Laboratory data

In the laboratory, MgSiO3 (Pnma, perovskite, adiabatic, 298 K) shows a bulk modulus of 253 GPa.